Experimental results

According to lab measurements, MgTiO3 (ceramic, approximate, at 9 GHz) has a static permittivity of 17. In the laboratory, S (sublimed, 0.1-1 kHz, 298 K) shows a static permittivity of 3.69.